Reported measurements

[measured] Ba0.25Sr0.75Nb2O6 (P4bm): ferroelectric Curie temperature = 50 °C
[measured] Bi4Ti3O12: ferroelectric Curie temperature = 685 °C
[measured] Ba0.25Sr0.75Nb2O6: ferroelectric Curie temperature = 50 °C
[measured] Sr4La2Ti4Nb6O30 (tungsten-bronze type, ferroelectricity marked uncertain): ferroelectric Curie temperature = -33 °C
[measured] K0.8Na0.2NbO3: ferroelectric Curie temperature = 455 °C
[measured] Bi0.5K0.5TiO3 (ceramic, tetragonal perovskite, approximate): ferroelectric Curie temperature = 380 °C
[measured] Ca0.85Li0.075Ce0.075Bi4Ti4O15 (ceramic, Aurivillius, textured 98%, RTGG): ferroelectric Curie temperature = 780 °C
[measured] ((Na0.4625Li0.0375K0.5)(Nb0.89Sb0.11)O3)0.97(CaZrO3)0.03 (ceramic, 001-textured, F001 96%): ferroelectric Curie temperature = 127 °C
[measured] Ba0.95Ca0.05Ti0.95Sn0.05O3 (ceramic, approximate, conventional ball milling): ferroelectric Curie temperature = 75 °C
[measured] KTa0.52Nb0.48O3: ferroelectric Curie temperature = 88 °C
[measured] PbTiO3 (film, sputtered on sapphire at 580 C, from dielectric anomaly): ferroelectric Curie temperature = 490 °C
[measured] BaTiO3 (cubic to tetragonal, approximate): ferroelectric Curie temperature = 120 °C
[measured] Ba0.97La0.03Ti0.975Ca0.015Mn0.01O3 (ceramic, tetragonal perovskite, broad peak, tetragonal-cubic transition): ferroelectric Curie temperature = 90 °C
[measured] Sr0.25Ba0.75Nb2O6 (tetragonal tungsten bronze): ferroelectric Curie temperature = 205 °C
[measured] Sr0.81Bi2.13Ta2O9: ferroelectric Curie temperature = 410 °C
[measured] K0.8Na0.2Ba2Nb5O15: ferroelectric Curie temperature = 420 °C
[measured] (K0.44Na0.52Li0.04)(Nb0.84Ta0.10Sb0.06)O3 (ceramic, perovskite): ferroelectric Curie temperature = 265 °C
[measured] CaBi4Ti4O15 (ceramic): ferroelectric Curie temperature = 785 °C
[measured] Pb(Zr0.42Ti0.58)0.92(Ni0.3333Sb0.6667)0.08O3 (ceramic): ferroelectric Curie temperature = 268 °C
[measured] Ba0.5Sr0.5TiO3: ferroelectric Curie temperature = -25 °C
[measured] PbYb0.0775Mg0.155Nb0.3875Ti0.38O3 (ceramic, textured): ferroelectric Curie temperature = 214 °C
[measured] Sr2Nb2O7 (perovskite slab structure): ferroelectric Curie temperature = 1320 °C
[measured] K4Mn(CN)6(H2O)3: ferroelectric Curie temperature = -40 °C
[measured] Ba0.7Sr0.3TiO3 (ceramic, tetragonal perovskite, sintered at 1350 C, at 1 kHz, diffuse transition): ferroelectric Curie temperature = 36 °C
[measured] KNbO3 (on heating at 1 K/min): ferroelectric Curie temperature = 420 °C
[measured] Bi0.5922La0.0378Pb0.37Ga0.0315Fe0.5985Ti0.37O3 (ceramic, perovskite, rhombohedral and tetragonal phases coexist): ferroelectric Curie temperature = 532 °C
[measured] Bi4Ti3O12 (bismuth layer structure (m = 3)): ferroelectric Curie temperature = 680 °C
[measured] Pb0.975Sr0.02K0.005Zr0.52205Ti0.46295Nb0.015O3 (ceramic): ferroelectric Curie temperature = 349 °C
[measured] BaTiO3 (bulk): ferroelectric Curie temperature = 120 °C
[measured] Bi4Ti3O12 (orthorhombic to tetragonal transition): ferroelectric Curie temperature = 675 °C
[measured] SrBi4Ti4O15 (ceramic, orthorhombic Aurivillius, sol-gel prepared ceramic): ferroelectric Curie temperature = 535 °C
[measured] SrBi2Nb2O9 (direct transition from A2_1am to I4/mmm): ferroelectric Curie temperature = 440 °C